PrOs₄Sb₁₂ is a metal, with no band gap.

With a band gap of 0.4 eV, osmium tetraphosphide is a narrow-gap material.

AlOs is a metallic conductor, and has no band gap.

What is the band gap of Os₄Al₁₃? It has none, as it is a metal.

The band gap of Sr₂GeGa₂S₆O is 3.15 eV.

Another example is Sr₂ZnSn₂OS₆, with a band gap of 3.52 eV.